formula, source, refractive index
"Si (film, at 2000 nm, coating material, approximate wavelength (near infrared))", lab-measured, 3.3
"NaNO3 (at 589 nm, nitratine, in the basal plane)", lab-measured, 1.587
"Al2O3 (at 1060 nm, ruby, Cr-doped (ruby))", lab-measured, 1.76
"SiO2 (amorphous, visible light, 298 K)", lab-measured, 1.47
"Ba(ClO4)2(H2O)3 (at 589.6 nm, hexagonal)", lab-measured, 1.533
"CaTiSiO5 (at 589 nm, titanite)", lab-measured, 1.894
"Na2Al2Si3O10(H2O)2 (at 589 nm, natrolite, mean refractive index)", lab-measured, 1.48
"Fe2SiO4 (at 589 nm, fayalite, single listed value)", lab-measured, 1.86
"Al2Si2O5(OH)4 (at 589 nm, nacrite, least principal value)", lab-measured, 1.557
"SiO2 (at 458 nm, quartz)", lab-measured, 1.556
"Ca7(PO4)2(SiO4)2 (at 589 nm, nagelschmidtite, middle principal value)", lab-measured, 1.642
"Ca5(PO4)3F (at 589 nm, fluorapatite, natural mineral, blue-green, Finland, in the basal plane)", lab-measured, 1.633